Laboratory data

Ca0.96Na0.04Al1.96Si2.04O8 (plagioclase, in air, for Sr) by measurement -> activation energy of diffusion 2.8 eV
Si (singly negative vacancy term, at n = ni, for Sb) by measurement -> activation energy of diffusion 4.1 eV
NaCl (for Sr) by measurement -> activation energy of diffusion 0.91 eV
Ni (tritium diffusing, for T, 723 to 1273 K) by measurement -> activation energy of diffusion 0.4 eV
CdTe (for Sn, 973 to 1198 K) by measurement -> activation energy of diffusion 2.2 eV
Si (self-diffusion, for Si) by measurement -> activation energy of diffusion 4.8 eV
CaCO3 (R-3c, calcite, for Sr, 713 to 1073 K) by measurement -> activation energy of diffusion 1.4 eV
Ge (substitutional, for Cu, 873 to 973 K) by measurement -> activation energy of diffusion 0.99 eV
Si (for Tl) by measurement -> activation energy of diffusion 4 eV
Si (vacancy-limited, interstitial-substitutional mechanism, for Au) by measurement -> activation energy of diffusion 3.1 eV
Li0.7TiS2 (from Li jump rates, for Li) by measurement -> activation energy of diffusion 0.41 eV
TiCuH1.4 (amorphous, for H, 208 to 357 K) by measurement -> activation energy of diffusion 0.18 eV
CdS (for Cu, 673 to 973 K) by measurement -> activation energy of diffusion 0.76 eV
Ta (effective, alloy with 0.3 at.% D and 0.9 at.% N, for D, 210 to 300 K) by measurement -> activation energy of diffusion 0.16 eV
Li4Zn(SO4)3 (non-cubic, high-temperature phase, for Li) by measurement -> activation energy of diffusion 0.19 eV
Li0.44Ga0.56 (β, Li+ hopping, from 71Ga relaxation above 200 K, BPP model, for Li) by measurement -> activation energy of diffusion 0.14 eV
HgSe (for Sb, 813 to 903 K) by measurement -> activation energy of diffusion 0.85 eV
Pt (for Al, 1373 to 1872 K) by measurement -> activation energy of diffusion 2 eV
W (for N, 1573 to 2273 K) by measurement -> activation energy of diffusion 1.2 eV
Fe (bcc, for Fe) by measurement -> activation energy of diffusion 2.6 eV
SiO2 (amorphous, film, B2O3 vapor, Ar, for B) by measurement -> activation energy of diffusion 3.4 eV
Fe (Fm-3m, fcc, for C) by measurement -> activation energy of diffusion 1.5 eV
V (bcc, self-diffusion, for V) by measurement -> activation energy of diffusion 3.2 eV
Ni (for H, 358 to 438 K) by measurement -> activation energy of diffusion 0.38 eV
Cu9S5 (digenite, for Cu) by measurement -> activation energy of diffusion 0.53 eV
Si (fast component, for Pm) by measurement -> activation energy of diffusion 0.13 eV
Si (molecular H2 via interstitial sites, for H2) by measurement -> activation energy of diffusion 0.78 eV
Si (positive-vacancy component, scales with p/ni, for Tl) by measurement -> activation energy of diffusion 4.3 eV
Mo (bcc, self-diffusion, for Mo) by measurement -> activation energy of diffusion 4.5 eV
NiCr2O4 (Fd-3m, spinel, 18O tracer, for O) by measurement -> activation energy of diffusion 2.8 eV
Ag0.524Zn0.476 (β, tracer self-diffusion, for Ag, 673 to 883 K) by measurement -> activation energy of diffusion 0.76 eV
Fe (Fm-3m, γ, for H, 1203 to 1393 K) by measurement -> activation energy of diffusion 0.47 eV